Reported measurements

Q: What unit cell has been measured for NH4IO3 (III, orthorhombic, 297 K)?
A: a = 6.41 Å, b = 9.17 Å, c = 6.37 Å.

Task: give the experimental result for Ti2GeC (P63/mmc).
Answer: unit cell a = 3.07 Å, c = 12.93 Å

Task: give the experimental result for CuTa2O6 (orthorhombic).
Answer: unit cell a = 7.52 Å, b = 7.52 Å, c = 7.52 Å

Task: give the experimental result for SnSc3B (Pm-3m, antiperovskite).
Answer: unit cell a = 4.57 Å